magnesium monoxide (MgO)
Energy gap: 7.8 eV

In2O3(ZnO)3
Energy gap: 2.6 eV

Pr0.5Sr0.5MnO3
Energy gap: 0.3 eV

Bi2InNbO7
Energy gap: 2.7 eV

GaFeO3
Energy gap: 2.7 eV

Si6O3H6
Energy gap: 2.6 eV